Reported measurements

compound & method & bulk modulus [GPa] \\
\hline
KF (cubic, from single-crystal elastic constants, 295 K) & experiment & 31.9 \\